compound	Debye temperature (measured) [K]
RbBr (Fm-3m, NaCl type, calorimetric)	134
TlCl	124
Pt (cubic, elastic, 0 K)	238
Ce (α, at 0 K, calorimetric)	179
PdH0.96 (calorimetric)	220
Ti (Bloch-Grüneisen fit, high-temperature value (theta/3 to theta), resistivity)	342
Am (calorimetric)	121
GaN (adamantine)	525
KCl (fitted to heat capacity curve, calorimetric)	230
Zn (Debye fit where cv is half the Dulong-Petit value, calorimetric)	234
Cd (low-temperature limit, calorimetric)	204
Fe2SiO4 (derived from measured elastic moduli at T, elastic, 500 K)	501